Measured properties

compound, source, activation energy of diffusion [eV]
Au (for Ag), experimental, 1.7